Laboratory data

Ca2Lu8Si6O26 (apatite) by measurement -> unit cell a = 9.28 Å, c = 6.68 Å
PbO (PbO type) by measurement -> unit cell a = 3.97 Å, c = 5 Å